Laboratory data

By experiment, one obtains for Sn (white, 298 K) a standard entropy of 52 J/(mol K).

Measurements on Fe(OH)2 (P-3m1, C6 type, 298.15 K) yield a standard entropy of 88 J/(mol K).

By experiment, one obtains for VF3 (298.15 K) a standard entropy of 97.1 J/(mol K).

By experiment, one obtains for Ca2Al2SiO7 (gehlenite, Al/Si disordered) a standard entropy of 209.8 J/(mol K).

Measurements on Cr (Im-3m, bcc, 298 K) yield a standard entropy of 23.62 J/(mol K).

Measurements on MgTi2O5 (orthorhombic, 298 K) yield a standard entropy of 135.6 J/(mol K).

Measurements on Na2SO3 (trigonal, 298 K) yield a standard entropy of 146 J/(mol K).

By experiment, one obtains for Ce (Fm-3m, γ, fcc, 298 K) a standard entropy of 72 J/(mol K).

By experiment, one obtains for HgO (yellow form, 298.15 K) a standard entropy of 73.2 J/(mol K).

Measurements on NiO (298 K) yield a standard entropy of 38.1 J/(mol K).

Measurements on FeO (wustite, 298 K) yield a standard entropy of 60.75 J/(mol K).

Measurements on RbClO4 (298 K) yield a standard entropy of 164 J/(mol K).

By experiment, one obtains for K2SO4 (arcanite, 298.15 K) a standard entropy of 175.6 J/(mol K).

By experiment, one obtains for Ag2S (acanthite, 298.15 K) a standard entropy of 144 J/(mol K).

By experiment, one obtains for SrBr2 (298.15 K) a standard entropy of 141.4 J/(mol K).

Measurements on MgCO3 (magnesite, 298 K) yield a standard entropy of 65.82 J/(mol K).

By experiment, one obtains for Y (298 K) a standard entropy of 44.788 J/(mol K).

Measurements on Li2BeF4 (hexagonal, 298 K) yield a standard entropy of 130.5 J/(mol K).

By experiment, one obtains for CuO (from free-energy function at 298.15 K, 298.15 K) a standard entropy of 42.6 J/(mol K).

By experiment, one obtains for Tl (298 K) a standard entropy of 64.3 J/(mol K).

By experiment, one obtains for Na2O2 (298 K) a standard entropy of 93.3 J/(mol K).

By experiment, one obtains for Bi (R-3m, As type, 298 K) a standard entropy of 56.69 J/(mol K).

Measurements on LiBr (cubic, 298 K) yield a standard entropy of 74.1 J/(mol K).

Measurements on Mg(NO3)2(H2O)6 (298 K) yield a standard entropy of 451.9 J/(mol K).